compound, source, magnetic anisotropy constant [MJ/m³]
"Ho3Fe5O12 (Ia-3d, garnet, 80 K)", measured, -0.08
"Y3Fe5O12 (Ia-3d, garnet)", measured, -0.00034
Fe2O3 (γ), measured, -0.00464
"Ni0.95Fe2.05O4 (cubic ferrite, 293 K)", measured, -0.0068
"Dy (P63/mmc, hcp, K1, low temperature)", measured, -55
"Fe2.990O4 (K1, 290 K)", measured, -0.0134
Mn0.98Co0.038Fe1.97O4 (295 K), measured, -0.0007
"Co0.014Mg0.75Mn0.53Fe1.71O3.974 (Fd-3m, spinel, K1, 198 K)", measured, -0.0046
"Gd2Co14B (effective K1, 298 K)", measured, -1.3
"Mg0.5Ni0.5Fe2O4 (polycrystal, spinel, K1, 293 K)", measured, -0.0038
"Fe (K1, magnetocrystalline, typical value)", measured, 0.046
"Zn0.16Fe2.84O4 (K1, 290 K)", measured, -0.009